Measured properties

formula	unit cell (experimental)
Yb4Bi2Te (I-43d, anti-Th3P4 type)	a = 9.571 Å
CsCuCl3 (P6122, hexagonal)	a = 7.2 Å, c = 18 Å
BaTiS3 (P63/mmc, 2H-BaNiO3 type)	a = 6.743 Å, c = 5.832 Å
Pa (Im-3m, β, bcc)	a = 3.81 Å